Experimental results

CdFe2O4 (at 671 nm) by measurement -> refractive index 2.39
Al2O3 (R-3c, at 590 nm, corundum, ruby, in the basal plane) by measurement -> refractive index 1.77
Ca2Al4Si12O32(H2O)8 (Pc, at 589 nm, yugawaralite, greatest principal value) by measurement -> refractive index 1.504
Cs6Te(MoO4)6(H2O)7 (at 589 nm, least principal value) by measurement -> refractive index 1.669
RbH2AsO4 (at 1000 nm, in the basal plane) by measurement -> refractive index 1.5432
GaSb (at photon energy near the band gap, 300 K) by measurement -> refractive index 3.82
PbMoO4 by measurement -> refractive index 2.39
AsSe4 (amorphous, at 1150 nm) by measurement -> refractive index 2.64
NaCa4(Al9Si27O72)(H2O)30 (at 589 nm, stilbite, least principal value) by measurement -> refractive index 1.489
CaF2 (Fm-3m, at 1600 nm, fluorite, relative to air, 293 K) by measurement -> refractive index 1.4258
ZnSe (at 5000 nm, cubic) by measurement -> refractive index 2.4296
Nd2(MoO4)3 (at 589 nm, tetragonal) by measurement -> refractive index 2.005
K3Li2Nb5O15 (at 532.1 nm, along c) by measurement -> refractive index 2.198
SiO2 (amorphous, silica of opal microspheres) by measurement -> refractive index 1.46
Ta2O5 (amorphous, film, at 550 nm, substrate at 250 C) by measurement -> refractive index 2.16
ZnS (wavelengths 0.88-5 mm) by measurement -> refractive index 2.896
Na2SO4 (at 589 nm, polymorph other than thenardite, least principal value) by measurement -> refractive index 1.48
CaCO3 (R-3c, at 1497 nm, calcite, in the basal plane, 293 K) by measurement -> refractive index 1.6346
Al2O3 (R-3c, corundum, in the basal plane) by measurement -> refractive index 1.763
BaAl12O19 (at 589 nm, along c) by measurement -> refractive index 1.694
Y3Al5O12 (at 4000 nm, Nd-doped, 293 K) by measurement -> refractive index 1.7602
Al (film, at 450 nm, evaporated) by measurement -> refractive index 0.51
Ti3O5 (at 589 nm, least principal value) by measurement -> refractive index 2.19
InSb (F-43m, at 689 nm, zinc blende) by measurement -> refractive index 5.13